Reported measurements

[experimental] SiO2 (at 589 nm, tridymite, natural low tridymite, minor Na, K, Al likely, greatest principal value): refractive index = 1.486
[experimental] BeAl2O4 (Pnma, at 589 nm, chrysoberyl, greatest principal value): refractive index = 1.756
[experimental] Ar (at 488 nm, solid, 60 K): refractive index = 1.29
[experimental] SiO2 (amorphous, at 193 nm, 298 K): refractive index = 1.6